{"formula": "Pb (fcc, to hcp, first appearance on increasing pressure, nonhydrostatic, 298 K)", "source": "experimental", "transition pressure [GPa]": 13}
{"formula": "Bi (third of three transitions, from a high-pressure phase, 298 K)", "source": "experimental", "transition pressure [GPa]": 7.7}
{"formula": "AgI (approximate, to a further high-pressure phase)", "source": "experimental", "transition pressure [GPa]": 11.3}
{"formula": "ErH3 (hcp, to fcc)", "source": "experimental", "transition pressure [GPa]": 8}
{"formula": "Fe3O4 (Fd-3m, magnetite, approximate observed onset, to high-pressure phase)", "source": "experimental", "transition pressure [GPa]": 21}
{"formula": "Sr (to Sr-II, 300 K)", "source": "experimental", "transition pressure [GPa]": 3.5}
{"formula": "KCl (FCC, first shock transition threshold)", "source": "experimental", "transition pressure [GPa]": 2}
{"formula": "PbF2 (Fm-3m, β, fluorite, to α-PbF2 (PbCl2 structure), static compression, 350 K)", "source": "experimental", "transition pressure [GPa]": 0.2}
{"formula": "Eu (h (hexagonal close-packed), to mS4)", "source": "experimental", "transition pressure [GPa]": 31.5}
{"formula": "Dy (P63/mmc, hP2-Mg type, to hR9-Sm type, 298 K)", "source": "experimental", "transition pressure [GPa]": 7}
{"formula": "Pr (c (cubic close-packed), to hR24)", "source": "experimental", "transition pressure [GPa]": 7.4}
{"formula": "Mg(BH4)2 (irreversible, to unidentified structure)", "source": "experimental", "transition pressure [GPa]": 3.35}
{"formula": "FeO (powder, cubic, to rhombohedral structure)", "source": "experimental", "transition pressure [GPa]": 12}
{"formula": "ZnO (P63mc, wurtzite, to rock salt)", "source": "experimental", "transition pressure [GPa]": 8.7}
{"formula": "CaCO3 (Pnma, aragonite, to post-aragonite (Pmmn), approximate)", "source": "experimental", "transition pressure [GPa]": 40}
{"formula": "GdSb (Fm-3m, NaCl type, to tP2-MnHg type, 298 K)", "source": "experimental", "transition pressure [GPa]": 22}
{"formula": "NH4HSO4 (between modifications I and III, 403 K)", "source": "experimental", "transition pressure [GPa]": 0.1824}
{"formula": "NaCl (Fm-3m, B1 (rocksalt), to B2 (CsCl) structure)", "source": "experimental", "transition pressure [GPa]": 30}
{"formula": "Lu (volume-collapse transition to low-symmetry high-pressure structure)", "source": "experimental", "transition pressure [GPa]": 90}
{"formula": "Eu (P63/mmc, hP2-Mg type, to incommensurate mC4-Eu type, 298 K)", "source": "experimental", "transition pressure [GPa]": 31.5}
{"formula": "RuO2 (P42/mnm, rutile (TiO2 type), to CaCl2 type, second-order)", "source": "experimental", "transition pressure [GPa]": 11.8}
{"formula": "Cs (Fm-3m, Cs III (fcc), to Cs IV (I4_1/amd))", "source": "experimental", "transition pressure [GPa]": 4.4}
{"formula": "Si (Fd-3m, diamond)", "source": "experimental", "transition pressure [GPa]": 12}
{"formula": "TiOCl (to incommensurate structure, approximate)", "source": "experimental", "transition pressure [GPa]": 15}
{"formula": "NH4HSO4 (III, to II, 401.6 K)", "source": "experimental", "transition pressure [GPa]": 0.195}
{"formula": "HgTe (cinnabar, to NaCl structure)", "source": "experimental", "transition pressure [GPa]": 8}
{"formula": "CrOCl (to incommensurate structure, approximate)", "source": "experimental", "transition pressure [GPa]": 15}
{"formula": "Cd0.3Mn0.7Te (F-43m, powder, zincblende, to rocksalt (B1))", "source": "experimental", "transition pressure [GPa]": 2.4}